## Fe0.45Ni0.55 (fcc, 56 wt% Ni, along [111])
Experimental results
saturation magnetostriction: 25 10⁻⁶